Researchers measured SiO2 (P41212, at 589 nm, low cristobalite, mean refractive index over directions) and found that its refractive index is 1.486.

When TiO2 (film, at 650 nm, substrate at 300 C) is measured, the refractive index is 2.36.